Reported measurements

[experimental] Na2SiO3(H2O)5 (298 K): formation enthalpy = -3021 kJ/mol
[experimental] FeCl2 (lawrencite, 298.15 K): formation enthalpy = -341.7 kJ/mol
[experimental] AgCN (298 K): formation enthalpy = 146.1 kJ/mol
[experimental] HgSO4 (orthorhombic): formation enthalpy = -704 kJ/mol